Values from experiment

Experiments find that CuSbSe2 (film, solvothermally prepared) has a band gap of 1.1 eV.
Experiment gives AuSe (β, bulk) a band gap of 0.7 eV.
Experiment gives Al2O3 (film, ALD on Al0.25Ga0.75N, XPS) a band gap of 6.9 eV.
Experiments find that HgI2 (tetragonal, direct, 300 K) has a band gap of 2.1 eV.
Experiment gives Zn3As2 (lightly doped, 300 K) a band gap of 0.9 eV.
Experiment gives CdS (P63mc, wurtzite, direct, low temperature, transmission and reflectivity) a band gap of 2.6 eV.
Experiments find that SrSe (Fm-3m, NaCl type, indirect, X conduction band to Γ valence band, 2 K) has a band gap of 3.8 eV.
Experiment gives ZnSe (direct) a band gap of 2.7 eV.